Measured properties

## SiO2 (298 K)
Experimental results
formation enthalpy: -914.4 kJ/mol

## PbS (Fm-3m, rock-salt)
Experimental results
formation enthalpy: -98 kJ/mol

## FeCO3 (298 K)
Experimental results
formation enthalpy: -740.6 kJ/mol

## Mn2O3 (298 K)
Experimental results
formation enthalpy: -958.36 kJ/mol

## NaF
Experimental results
formation enthalpy: -572.3 kJ/mol

## TiCl3 (298 K)
Experimental results
formation enthalpy: -713.53 kJ/mol

## SbOCl (monoclinic)
Experimental results
formation enthalpy: -374 kJ/mol

## CdSe (α, second-law evaluation, 298.15 K)
Experimental results
formation enthalpy: -147.7 kJ/mol

## NbOCl3 (298 K)
Experimental results
formation enthalpy: -887 kJ/mol

## Fe3O4 (Fd-3m, magnetite, 298.15 K)
Experimental results
formation enthalpy: -1118.4 kJ/mol

## V0.6Al0.4
Experimental results
formation enthalpy: -16 kJ/mol

## TlI (298 K)
Experimental results
formation enthalpy: -124.3 kJ/mol

## PuBr3 (orthorhombic)
Experimental results
formation enthalpy: -740 kJ/mol

## Cr2N
Experimental results
formation enthalpy: -135.1 kJ/mol

## UO2F2 (298.15 K)
Experimental results
formation enthalpy: -1653.5 kJ/mol

## KAlSi3O8 (orthoclase, 298 K)
Experimental results
formation enthalpy: -3807 kJ/mol

## WO2.96 (298 K)
Experimental results
formation enthalpy: -835 kJ/mol

## AgIO3 (298 K)
Experimental results
formation enthalpy: -171.1 kJ/mol

## Ag2O3 (298 K)
Experimental results
formation enthalpy: 33.9 kJ/mol

## Bi2O3 (298 K)
Experimental results
formation enthalpy: -570.7 kJ/mol

## CrSi2 (hexagonal, 298 K)
Experimental results
formation enthalpy: -100.5 kJ/mol

## Tb(NO3)3(H2O)4 (tetrahydrate)
Experimental results
formation enthalpy: -2456.4 kJ/mol

## VC (298 K)
Experimental results
formation enthalpy: -101 kJ/mol

## FeSO4(H2O)7 (P21/c, 298 K)
Experimental results
formation enthalpy: -3006 kJ/mol

## YH2 (from hydrogen-saturated metal and H2 gas)
Experimental results
formation enthalpy: -226 kJ/mol

## Cr2FeO4 (298 K)
Experimental results
formation enthalpy: -1444.7 kJ/mol

## NiF2 (298 K)
Experimental results
formation enthalpy: -667 kJ/mol

## CuS (298 K)
Experimental results
formation enthalpy: -52.3 kJ/mol

## NiCO3 (hexagonal, 298 K)
Experimental results
formation enthalpy: -696.2 kJ/mol

## Fe2SiO4 (Pnma, fayalite, 298 K)
Experimental results
formation enthalpy: -1471.1 kJ/mol

## NaCN (Fm-3m, B1, 298 K)
Experimental results
formation enthalpy: -90.7 kJ/mol

## In2Te5 (298.15 K)
Experimental results
formation enthalpy: -175.3 kJ/mol